Values from experiment

composition	Néel temperature (lab-measured) [K]
MnI2 (CdI2 type)	3.4
CrAs (Pnma, MnP type, double helix magnetic order)	250
Cr (Im-3m, bcc)	311.5
Cr2O3 (corundum)	306